Reported measurements

[measured] K (atomisation enthalpy at 298.15 K, 298.15 K): cohesive energy = 90 kJ/mol
[measured] Ta (atomization enthalpy at 298 K, 298 K): cohesive energy = 781.6 kJ/mol